Values from experiment

- Y0.85Ca0.15Sr2Cu2.31Pb0.69O6.8 (P4/mmm): unit cell (lab-measured) a = 3.818 Å, c = 11.829 Å
- Ta0.9488W0.0512 (polycrystal, annealed powder-metallurgy wire, 298 K): unit cell (lab-measured) a = 3.288 Å